Reported measurements

Na (standard enthalpy of atomization at 298 K, 298 K) was studied experimentally, and its cohesive energy equals 107.3 kJ/mol. As measured, Ge (heat of sublimation at 25 C, 298 K) is found to have a cohesive energy of 383.8 kJ/mol. As measured, W (atomisation enthalpy at 298 K from standard-state element, 298 K) is found to have a cohesive energy of 851 kJ/mol. As measured, Fe (standard enthalpy of atomisation from the element's standard state, not 0 K energy) is found to have a cohesive energy of 417 kJ/mol. As measured, Be (hcp) is found to have a cohesive energy of 321.7 kJ/mol. Cr was studied experimentally, and its cohesive energy equals 395 kJ/mol. As measured, Hf (enthalpy of atomization to monatomic gas at 298 K, 298 K) is found to have a cohesive energy of 620.1 kJ/mol. Mo (atomization enthalpy at 0 K, 0 K) was studied experimentally, and its cohesive energy equals 656 kJ/mol. NaCl (sum over several changes of state) was studied experimentally, and its cohesive energy equals 641 kJ/mol. Ge (diamond, atomization enthalpy at 298 K, 298 K) was studied experimentally, and its cohesive energy equals 376.6 kJ/mol. Ge (enthalpy of atomisation) was studied experimentally, and its cohesive energy equals 377 kJ/mol. Sr (standard atomisation enthalpy at 298 K, 298 K) was studied experimentally, and its cohesive energy equals 164 kJ/mol. Al (atomisation enthalpy) was studied experimentally, and its cohesive energy equals 326.4 kJ/mol. As measured, As (enthalpy of atomization at 298 K, 298 K) is found to have a cohesive energy of 290 kJ/mol. Y (P63/mmc, A3 (hcp), enthalpy of sublimation at 298 K, 298 K) was studied experimentally, and its cohesive energy equals 424.7 kJ/mol. Ru (P63/mmc, hcp, standard enthalpy of atomization, 298 K) was studied experimentally, and its cohesive energy equals 651 kJ/mol.